CdTe (25 g load) | experimental | Vickers hardness 0.46 GPa
AlN (ceramic, hot-pressed, 99% dense, 500 g load, 298 K) | experimental | Vickers hardness 11.2 GPa